Values from experiment

compound & method & melting point [°C] \\
\hline
Cr (bcc) & experiment & 1900 \\
PbIn2Sb4Te4 (orthorhombic, incongruent) & experiment & 530 \\